Values from experiment

When InP (for P, 1173 to 1273 K) is measured, the activation energy of diffusion is 5.65 eV.

Researchers measured Cu (dilute tracer, for Ag) and found that its activation energy of diffusion is 2.01 eV.

Researchers measured Si (intrinsic doping, inert ambient, for B, 1373 to 1523 K) and found that its activation energy of diffusion is 3.59 eV.

When InAs (for Se) is measured, the activation energy of diffusion is 2.2 eV.

When Si (amorphous, film, a-Si:H, 14.9 at.% H, n-type, 1e-3 PH3/SiH4 in gas, for H) is measured, the activation energy of diffusion is 1.45 eV.

Researchers measured Tl0.996Bi0.004 (α, for Bi, 453 to 473 K) and found that its activation energy of diffusion is 1.01 eV.

Researchers measured Nb (below -50 C, dilute H limit, for H) and found that its activation energy of diffusion is 0.068 eV.

When Ti0.794Mn0.206 (β (bcc), tracer diffusion, straight-line Arrhenius fit, for Ti) is measured, the activation energy of diffusion is 2.16 eV.

When Ta (Im-3m, bcc, for Ta, 1261 to 2893 K) is measured, the activation energy of diffusion is 4.39 eV.

When Si (for Sn) is measured, the activation energy of diffusion is 4.91 eV.

When InSb (for Zn, 635 to 781 K) is measured, the activation energy of diffusion is 1.35 eV.

When Fe (γ, for H) is measured, the activation energy of diffusion is 0.434 eV.

When Pt (for Pt) is measured, the activation energy of diffusion is 2.89 eV.

When Ge (for Sb, 973 to 1128 K) is measured, the activation energy of diffusion is 2.42 eV.

When Pb (for Pb) is measured, the activation energy of diffusion is 1.137 eV.

Researchers measured Si (interstitial solute, for Na) and found that its activation energy of diffusion is 0.72 eV.